Measured properties

Zn6Sc (Im-3, cubic 1/1-approximant) | lab-measured | unit cell a = 13.8 Å